According to lab measurements, Zn (solid metal) has a thermal conductivity of 120 W/(m K).

In the laboratory, B (194 K) shows a thermal conductivity of 54 W/(m K).

According to lab measurements, BeO (ceramic, 99.5% purity, 533 K) has a thermal conductivity of 112 W/(m K).

According to lab measurements, NaNO3 (along c, 293 K) has a thermal conductivity of 2.1 W/(m K).

According to lab measurements, UO2.11 (3.6% porosity, 1070 K) has a thermal conductivity of 2 W/(m K).

According to lab measurements, C (monolayer, graphene, suspended, CVD-grown, 3.8 um hole, in the basal plane, 350 K) has a thermal conductivity of 2500 W/(m K).

According to lab measurements, Ti (polycrystal, commercially pure, ASTM grade 4, 1088 K) has a thermal conductivity of 21 W/(m K).

According to lab measurements, Pt (bulk, 300 K) has a thermal conductivity of 72 W/(m K).

According to lab measurements, TiC (fcc, 293 K) has a thermal conductivity of 24 W/(m K).

In the laboratory, SiC (ceramic, reaction-sintered, density 3.10 g/cm3, 373 K) shows a thermal conductivity of 200 W/(m K).

In the laboratory, Au (293 K) shows a thermal conductivity of 292 W/(m K).

According to lab measurements, MgO (cubic, 1573 K) has a thermal conductivity of 5.9 W/(m K).

According to lab measurements, Al2O3 (R-3c, ceramic, corundum, brick, density 3750 kg/m3, 473.15 K) has a thermal conductivity of 11 W/(m K).

According to lab measurements, AlN (1273 K) has a thermal conductivity of 36 W/(m K).

In the laboratory, KCl (85 K) shows a thermal conductivity of 34 W/(m K).

According to lab measurements, SiC (ceramic, sintered, typical grade, 300 to 600 K) has a thermal conductivity of 90 W/(m K).